TiCl4 (SnBr4 type) | lab-measured | melting point -23 °C
CuSbS2 (chalcostibite) | lab-measured | melting point 553 °C
Mn2Ga2S5 (incongruent (peritectic)) | lab-measured | melting point 1030 °C
NaAl11O17 (β-alumina) | lab-measured | melting point 1900 °C